Experimental results

Experiments find that CuGaSe2 (film, p-type, Ga-rich, polished cross-section, 15 min Ar-sputtered, under 442 nm illumination (near flat band)) has a work function of 4.96 eV.

Experiments find that TaS2 ((001) face, 1T) has a work function of 5.2 eV.

Experiments find that GaSb (cubic, 300 K) has a work function of 4.76 eV.

Experiments find that Pt ((111) face) has a work function of 5.8 eV.

Experiments find that Pr0.45La0.55B6 (effective thermionic work function, activated at 1923 K, bulk composition, 1873 K) has a work function of 2.95 eV.

Experiment gives Ag (Fm-3m, fcc (A1)) a work function of 4.63 eV.

Experiment gives Ta (average value) a work function of 4.2 eV.

Experiments find that Sc2O3 (film, coating on metal, extrapolated to 0 K from linear high-temperature fit) has a work function of 3.66 eV.

Experiment gives Tl (polycrystal, less well substantiated) a work function of 3.84 eV.

Experiments find that Ni ((100) face, fcc) has a work function of 5.27 eV.

Experiments find that Fe has a work function of 4.49 eV.

Experiments find that CaO has a work function of 2.4 eV.

Experiments find that Ba (polycrystal, preferred literature value) has a work function of 2.35 eV.

Experiment gives Mo ((111) face) a work function of 4.37 eV.

Experiments find that HfC (film, coating on metal, extrapolated to 0 K from linear high-temperature fit) has a work function of 3.42 eV.

Experiment gives Si (diamond) a work function of 4.52 eV.